By experiment, one obtains for BN (α) a density of 2.29 g/cm³.
Measurements on Au4Mn (ordered tetragonal) yield a density of 16.7 g/cm³.
Measurements on Na2Al2Si3O10(H2O)2 (Fdd2, natrolite, specific gravity of mineral) yield a density of 2.25 g/cm³.
By experiment, one obtains for La2ZrS5 a density of 5.05 g/cm³.
Measurements on Y2O3 (Ia-3, bixbyite) yield a density of 5.06 g/cm³.
Measurements on Nb2GaC (211 MAX phase, theoretical density from lattice parameters) yield a density of 7.73 g/cm³.
Measurements on Au3Cu2PbTe2 (bilibinskite) yield a density of 14.27 g/cm³.
By experiment, one obtains for NaFe2Al(PO4)3 (ferrorosemaryite, calculated from X-ray cell) a density of 3.62 g/cm³.
By experiment, one obtains for W (293 K) a density of 19.17 g/cm³.
By experiment, one obtains for NaBO2 (hexagonal) a density of 2.464 g/cm³.
By experiment, one obtains for Mg2Al4O6SiO4 (sapphirine) a density of 3.486 g/cm³.
By experiment, one obtains for B10H14 (solid, 298 K) a density of 0.948 g/cm³.
Measurements on RbAuCl2Br2 yield a density of 4.51 g/cm³.
Measurements on Sb2S3 (stibnite, specific gravity of mineral) yield a density of 4.6 g/cm³.
Measurements on Si3N4 (amorphous, 298 K) yield a density of 3.1 g/cm³.
Measurements on SiO2 (coesite, monoclinic) yield a density of 2.911 g/cm³.
By experiment, one obtains for Al2O3 (R-3c, corundum, X-ray density from cell volume) a density of 3.986 g/cm³.
By experiment, one obtains for Na2Al2Si3O10(H2O)2 (natrolite, specific gravity) a density of 2.23 g/cm³.
By experiment, one obtains for U3O8 (α, orthorhombic) a density of 8.39 g/cm³.
By experiment, one obtains for GeS (298 K) a density of 4.24 g/cm³.
Measurements on CaF2 (polycrystal, hot-pressed) yield a density of 3.18 g/cm³.
Measurements on Ca(ClO4)2 (298 K) yield a density of 2.651 g/cm³.
By experiment, one obtains for CuInGeS4 (tetragonal, calculated from lattice parameters) a density of 4.0777 g/cm³.
By experiment, one obtains for Se (478.7 K) a density of 4.6919 g/cm³.
By experiment, one obtains for MgO (Kodak Irtran 5) a density of 3.58 g/cm³.
By experiment, one obtains for GeO2 a density of 4.2 g/cm³.
By experiment, one obtains for Zn2TiO4 (Fd-3m, spinel) a density of 5.295 g/cm³.
By experiment, one obtains for GaMnSb (tetragonal, metastable, synthesised at 6 GPa from 1:1 GaSb and Mn) a density of 7.4 g/cm³.
By experiment, one obtains for CaLu2S4 (orthorhombic) a density of 5.41 g/cm³.
By experiment, one obtains for NaMg2Fe5(SO4)7(OH)6(H2O)33 (R-3, slavikite, from X-ray cell) a density of 1.9 g/cm³.
By experiment, one obtains for Ni (99% pure) a density of 8.9 g/cm³.
By experiment, one obtains for Na2CO3(H2O)7 (orthorhombic) a density of 1.51 g/cm³.